Experimental results

| composition | mean surface energy [J/m²], experimental |
|---|---|
| Si3N4 (powder, clean, not oxidised) | 1.8 |
| Cu (1123 K) | 1.67 |
| Ag (Fm-3m, fcc, 1073 to 1103 K) | 1.2 |
| MgO (powder, approximate, surface enthalpy from heat of solution) | 1 |
| Cu (in helium, 1006 K) | 1.72 |
| Fe2O3 (maghemite, γ, defect spinel structure) | 0.71 |
| Au (solid-vapor, thin wires) | 1.4 |
| Cu (at high temperature) | 1.73 |
| MgO (in inert atmosphere, average over orientations, 298 K) | 1 |
| Ag (surface free energy, 1176 K) | 1.14 |
| Fe (Fm-3m, γ, 1700 K) | 2.15 |
| Ni (at melting point, in vacuum) | 1.94 |
| Tl (553 K) | 0.56 |
| H2O (hexagonal ice) | 0.1 |
| Pt (solid/vapour, average over faces, 1584 K) | 2.34 |
| MgO (approximate) | 1.2 |
| Zn (hcp, best value, extrapolated to 0 K, 0 K) | 0.92 |
| Au (polycrystal) | 1.39 |
| Al (723 K) | 0.98 |
| Pt (polycrystal) | 2.28 |
| Cu (at the melting point) | 1.72 |
| Nb (solid-vapor, at the melting point) | 2.26 |
| Al (Fm-3m, fcc, 448 K) | 1.14 |
| Ni (polycrystal, fcc) | 2.664 |
| Cr0.869Re0.131 (approximate value, 2073 K) | 2.5 |